Experimental results

composition & method & density [g/cm³] \\
\hline
UB2 (hexagonal) & experiment & 12.71 \\
Rh & experiment & 12.37 \\
Ni3(PO4)2(H2O)8 (C2/m) & experiment & 2.85 \\
BN (hexagonal (h-BN)) & experiment & 2.27 \\
NH4NO3 (IV, orthorhombic) & experiment & 1.7 \\
BiTeI (P3) & experiment & 6.9 \\
Cd (initial density of shock-compression sample) & experiment & 8.64 \\
Cu3SbS4 (famatinite, mineral, 298 K) & experiment & 4.687 \\
Mn (cubic (complex), 298 K) & experiment & 7.43 \\
Ba3SnBi6Se13 (monoclinic) & experiment & 6.833 \\
NiTe2 (P-3m1, powder, CdI2 type, X-ray density, second preparation) & experiment & 7.52 \\
CaHPO4(H2O)2 (C2/c, brushite) & experiment & 2.328 \\